Measurements on HgI2 (typical value, along c, 298 K) yield a hole mobility of 4 cm²/(V s). Measurements on PbSe (approximate, 90 K) yield a hole mobility of 12000 cm²/(V s). Measurements on Si (low-doped p-type, 298 K) yield a hole mobility of 450 cm²/(V s). Measurements on Ge (lattice (intrinsic) mobility) yield a hole mobility of 1900 cm²/(V s). By experiment, one obtains for CuCrO2 (film, Mg-doped, p-type, solution-deposited at 600 C) a hole mobility of 0.7 cm²/(V s). By experiment, one obtains for GaN (3.8e+16 carriers per cm³, p-type, Mg-doped (7-8e18 cm-3), basic ammonothermal, annealed in N2 at 1100 C, 298 K) a hole mobility of 6 cm²/(V s). Measurements on SiC (F-43m, 3C, doping 1e16 cm-3, 298 K) yield a hole mobility of 40 cm²/(V s). Measurements on GaAs (2e+15 carriers per cm³, p-type, zinc-doped, 300 K) yield a hole mobility of 200 cm²/(V s). By experiment, one obtains for MgO a hole mobility of 2 cm²/(V s). By experiment, one obtains for AlSb (purest material, drift, 300 K) a hole mobility of 400 cm²/(V s). Measurements on AgBr (large crystals, drift) yield a hole mobility of 1.1 cm²/(V s). By experiment, one obtains for Ge (p-type, approximate value) a hole mobility of 2000 cm²/(V s). Measurements on Si (film, 1.5e+19 carriers per cm³, p-type, B-doped, MBE epilayer, Hall) yield a hole mobility of 42 cm²/(V s). Measurements on AlSb (F-43m, zincblende, high purity, 300 K) yield a hole mobility of 300 cm²/(V s). Measurements on InSb (approximate, 300 K) yield a hole mobility of 750 cm²/(V s). By experiment, one obtains for CdS (hexagonal, highest reported, 300 K) a hole mobility of 50 cm²/(V s). Measurements on Si (polycrystal, 298 K) yield a hole mobility of 100 cm²/(V s). Measurements on GaAs (film, C-doped p+, 1e18-1e20 cm-3, plasma-assisted epitaxy on GaAs, Hall) yield a hole mobility of 110 cm²/(V s). By experiment, one obtains for In2Bi (hexagonal, 295 K) a hole mobility of 360 cm²/(V s). By experiment, one obtains for GaN (F-43m, 8e+16 carriers per cm³, zincblende, p-type, highest measured) a hole mobility of 40 cm²/(V s). By experiment, one obtains for C (diamond, p-type, cyclotron resonance mobility in pulsed ultrahigh field, 373 K) a hole mobility of 700 cm²/(V s). Measurements on GaN (film, p-type, Mg-doped, acceptor concentration 2e19 cm-3, Hall, 300 K) yield a hole mobility of 15 cm²/(V s). By experiment, one obtains for MnO (1273 K) a hole mobility of 0.17 cm²/(V s). Measurements on InAs (bulk) yield a hole mobility of 500 cm²/(V s). Measurements on GaSb (purest material, drift, 300 K) yield a hole mobility of 680 cm²/(V s). By experiment, one obtains for CdSe (p-type surface layer under gold contact) a hole mobility of 50 cm²/(V s). By experiment, one obtains for CuGaSe2 (I-42d, 1e+16 carriers per cm³, p-type, 76 K) a hole mobility of 140 cm²/(V s). By experiment, one obtains for PbS (Fm-3m, NaCl type, limited by polar optical scattering) a hole mobility of 620 cm²/(V s). By experiment, one obtains for Si (film, 2.6e+18 carriers per cm³, polycrystalline, p-type, Al-doped, aluminium-induced layer exchange, Hall, 298 K) a hole mobility of 56.3 cm²/(V s). Measurements on Se (amorphous, film, drift, 298 K) yield a hole mobility of 0.2 cm²/(V s). Measurements on InAs (F-43m, zincblende, light holes only, 300 K) yield a hole mobility of 8000 cm²/(V s). By experiment, one obtains for InSb (F-43m, 1e+19 carriers per cm³, zincblende, 77 K) a hole mobility of 700 cm²/(V s).